Pb₂NbO₂(SeO₃)₂Cl is known to have a band gap of 3.67 eV.

LaCuOTe is known to have a band gap of approximately 2.31 eV.